When USb (for U) is measured, the ordered moment is 2.82 μB.

Researchers measured Pr2Co7B3 (P6/mmm, 2e site, for Pr, 2 K) and found that its ordered moment is 2 μB.